Experiment gives As2S3 (amorphous) a Poisson's ratio of 0.3.
Experiments find that SiO2 (amorphous, single-mode optical fibre) has a Poisson's ratio of 0.17.
Experiment gives Si3N4 (amorphous, film, LPCVD, contains 4-8 at.% H) a Poisson's ratio of 0.27.
Experiments find that Si (in (100) plane, along [110]) has a Poisson's ratio of 0.063.
Experiment gives TiN (ceramic) a Poisson's ratio of 0.22.
Experiment gives Ge (73 to 420 K) a Poisson's ratio of 0.279.
Experiments find that Pb (polycrystal, wrought, value given for metal and its alloys, 298 K) has a Poisson's ratio of 0.43.
Experiment gives Au (hard drawn) a Poisson's ratio of 0.42.
Experiments find that Sb (R-3m, α-As type) has a Poisson's ratio of 0.25.
Experiment gives Pb (commercially pure, approximate) a Poisson's ratio of 0.43.
Experiments find that NaCl (polycrystal, cubic, polycrystalline average calculated from single-crystal elastic data, 293 K) has a Poisson's ratio of 0.25.
Experiments find that Al2O3 (film, thermally grown oxide on bond coat) has a Poisson's ratio of 0.22.